Laboratory data

Measurements on Sm2Si2O7 (P41, low-temperature form) yield a unit cell of a = 6.695 Å, c = 24.4 Å.
By experiment, one obtains for LiF (given as 2d spacing of (200), equal to a) a unit cell of a = 4.027 Å.
By experiment, one obtains for Na3Rb(MoO4)2(H2O)9 (P63/m) a unit cell of a = 9.648 Å, c = 12.157 Å.
Measurements on LiScO2 (I41/amd, tetragonal) yield a unit cell of a = 4.179 Å, c = 9.361 Å.
By experiment, one obtains for CuLa3SiS7 (hexagonal) a unit cell of c = 5.794 Å.
By experiment, one obtains for CeBe13 a unit cell of a = 10.376 Å.
By experiment, one obtains for WO3 (triclinic) a unit cell of a = 7.309 Å.
By experiment, one obtains for Gd3Ga5O12 (Ia-3d, garnet, flux grown) a unit cell of a = 12.376 Å.